C (amorphous, sp3 amorphous carbon, bulk, synthesised at high pressure) by measurement -> Young's modulus 1182 GPa
Ti (polycrystal, commercial purity, 298 K) by measurement -> Young's modulus 105 GPa
ZrB2 by measurement -> Young's modulus 441 GPa
Al2O3 (ruby) by measurement -> Young's modulus 400 GPa
SiC (material of density 3.1 g/cm3) by measurement -> Young's modulus 410 GPa
TiC by measurement -> Young's modulus 436 GPa
Pt0.798Ir0.202 (Pt-20 wt% Ir) by measurement -> Young's modulus 235 GPa
Sb (296 K) by measurement -> Young's modulus 55 GPa
W (bcc) by measurement -> Young's modulus 415 GPa
Ba0.075Sr0.025Yb0.1Co4Sb12 (Im-3, polycrystal, filled skutterudite, 99.4% dense, ball milled and hot pressed, 298 K) by measurement -> Young's modulus 144 GPa
Cu3Au (ordered, along [100]) by measurement -> Young's modulus 75.8 GPa
(ZrO2)0.97(Y2O3)0.03 (ceramic, tetragonal, commercial dental 3Y-TZP) by measurement -> Young's modulus 206.3 GPa
TaBe12 (polycrystal, pressed, 96.0% dense, 1643 K) by measurement -> Young's modulus 96.6 GPa
Al2O3 (corundum) by measurement -> Young's modulus 400 GPa
Ba8Cu5Si18Ge23 (clathrate, 298 K) by measurement -> Young's modulus 111 GPa
NaCl (along [100]) by measurement -> Young's modulus 43 GPa